Mn1.04Mo6S8 | measured | unit cell a = 9.48 Å, c = 10.52 Å
Mn2(VO)(PO4)2(H2O) | measured | unit cell a = 8.957 Å, b = 8.806 Å, c = 9.329 Å
NaTmO2 (R-3m, α-NaFeO2 type) | measured | unit cell a = 3.371 Å, c = 16.501 Å
Ba3UFeSe6 (R-3c, K4CdCl6 type) | measured | unit cell a = 12.484 Å, c = 13.926 Å
ThC0.65 (Fm-3m, NaCl type) | measured | unit cell a = 5.296 Å
V3Si (cubic, plastically deformed under 10%, 24.6 at% Si, 293 K) | measured | unit cell a = 4.726 Å
Tl2Ba2CuO6 (I4/mmm, tetragonal) | measured | unit cell c = 23.246 Å
IrGe (orthorhombic) | measured | unit cell a = 6.28 Å, b = 5.61 Å, c = 3.49 Å